Band gap
- RhTh: 0 eV
- B6Th: 0 eV